What is the band gap of Ag2BaSnSe4? It is 1.42 eV. The band gap in Ag3AsS3 amounts to 2.0 eV.